Values from experiment

- Ga0.47In0.53As: hole mobility (lab-measured) 180 cm²/(V s)
- CdTe (impurity concentration 1e18 cm-3, 300 K): hole mobility (lab-measured) 60 cm²/(V s)
- Na0.5CoO2 (300 K): hole mobility (lab-measured) 13 cm²/(V s)
- GaN (P63mc, film, 1.3e+18 carriers per cm³, wurtzite, p-type, Mg-doped, compensated, PE-MOCVD film on c-plane Al2O3, Hall, 300 K): hole mobility (lab-measured) 0.08 cm²/(V s)
- ZnO (film, 9e+16 carriers per cm³, p-type, N-doped): hole mobility (lab-measured) 2 cm²/(V s)
- Cd3As2 (I41cd, α, tetragonal): hole mobility (lab-measured) 430 cm²/(V s)
- ZnO (film, 1.1e+18 carriers per cm³, p-type, 8% K-doped, on c-plane sapphire): hole mobility (lab-measured) 3.27 cm²/(V s)
- Hg0.7Cd0.3Te (film, p-type epitaxial layer, Hall, 30 K): hole mobility (lab-measured) 400 cm²/(V s)
- Hg0.67Cd0.33Te (film, 1.3e+17 carriers per cm³, p-type, Sb-doped, 500 C preanneal and 200 C Hg-saturated anneal, Hall, 77 K): hole mobility (lab-measured) 196 cm²/(V s)
- ZnGeP2 (1.4e+16 carriers per cm³, chalcopyrite, p-type, In-doped, Hall, 300 K): hole mobility (lab-measured) 0.13 cm²/(V s)
- GaAs (film, 2.2e+18 carriers per cm³, p-type, Si- or Ge-doped, LPE layer, Hall): hole mobility (lab-measured) 143 cm²/(V s)
- LiZnP: hole mobility (lab-measured) 25 cm²/(V s)